Reported measurements

Experiments find that TcO2 (298 K) has a formation enthalpy of -433 kJ/mol. Experiments find that Fe2P (298 K) has a formation enthalpy of -163 kJ/mol. Experiments find that CoSi has a formation enthalpy of -100 kJ/mol. Experiment gives Zn2SiO4 (hexagonal, 298 K) a formation enthalpy of -1640 kJ/mol. Experiments find that Li2C2 has a formation enthalpy of -59 kJ/mol. Experiments find that BiNa3 has a formation enthalpy of -190 kJ/mol. Experiment gives MnSe (cubic, 298 K) a formation enthalpy of -156 kJ/mol. Experiments find that Li3B5O8(OH)2 (II) has a formation enthalpy of -4720 kJ/mol. Experiments find that TiO2 (rutile, 298 K) has a formation enthalpy of -945 kJ/mol. Experiments find that FeS2 (298 K) has a formation enthalpy of -172 kJ/mol. Experiments find that Na6Si2O7 (298 K) has a formation enthalpy of -3630 kJ/mol. Experiments find that NaAlSi2O6 (C2/c, jadeite, 298 K) has a formation enthalpy of -3030 kJ/mol.